Measured properties

Ta (Im-3m, bcc, atomization enthalpy at 298 K, 298 K) was studied experimentally, and its cohesive energy equals 187 kcal/mol.

HfC was studied experimentally, and its cohesive energy equals 380 kcal/mol.

As measured, Cu (heat of sublimation at 298 K, 298 K) is found to have a cohesive energy of 81.1 kcal/mol.

As measured, C (atomization energy of solid carbon) is found to have a cohesive energy of 171.3 kcal/mol.

Eu (bcc, heat of sublimation at 25 C, 298 K) was studied experimentally, and its cohesive energy equals 42.5 kcal/mol.

Au (sublimation enthalpy at 298 K, 298 K) was studied experimentally, and its cohesive energy equals 88 kcal/mol.

As measured, AuBr (298 K) is found to have a cohesive energy of 122.3 kcal/mol.

Ni (heat of atomization at 25 C, 298 K) was studied experimentally, and its cohesive energy equals 102.8 kcal/mol.

CsF (Fm-3m, rock-salt) was studied experimentally, and its cohesive energy equals 164.5 kcal/mol.

Cd (enthalpy of atomisation at 298 K, not 0 K, 298.15 K) was studied experimentally, and its cohesive energy equals 26.75 kcal/mol.

As measured, LiF is found to have a cohesive energy of 203.8 kcal/mol.

Cu (heat of atomization at 25 C, 298 K) was studied experimentally, and its cohesive energy equals 81.1 kcal/mol.

W (heat of sublimation at melting point) was studied experimentally, and its cohesive energy equals 205 kcal/mol.

Pb (enthalpy of atomisation at 25 C, 298 K) was studied experimentally, and its cohesive energy equals 46.34 kcal/mol.

K (enthalpy of atomization, 0 K) was studied experimentally, and its cohesive energy equals 21.7 kcal/mol.

As measured, Os (enthalpy of atomisation at 298 K, 298 K) is found to have a cohesive energy of 188 kcal/mol.

As measured, Tm (enthalpy of atomization at 300 K, 300 K) is found to have a cohesive energy of 58 kcal/mol.

Y (atomization enthalpy at 298 K, 298 K) was studied experimentally, and its cohesive energy equals 101.5 kcal/mol.

As measured, Ge (Fd-3m, diamond, heat of sublimation) is found to have a cohesive energy of 89.5 kcal/mol.

Be (P63/mmc, A3, heat of sublimation at 298 K, 298 K) was studied experimentally, and its cohesive energy equals 77.5 kcal/mol.

Dy (P63/mmc, hcp, heat of sublimation) was studied experimentally, and its cohesive energy equals 71.2 kcal/mol.

Rh (heat of sublimation at 298 K, from vapour pressures, 298 K) was studied experimentally, and its cohesive energy equals 132.8 kcal/mol.

As measured, Bi (enthalpy of atomization) is found to have a cohesive energy of 49.5 kcal/mol.

Rb (sublimation enthalpy at 298 K, 298 K) was studied experimentally, and its cohesive energy equals 19.92 kcal/mol.